Values from experiment

formula	transition pressure (experimental) [GPa]
Sb2O3 (Pccn, β, first-order transition, methanol-ethanol medium)	14
CoCrFeMnNi (fcc, to hcp, silicone oil medium)	15